Experimental results

[experimental] Cs2(AuCl2)(AuBr4) (powder, Au(III) site, for Au, 16 K): quadrupole splitting = 1.08 mm/s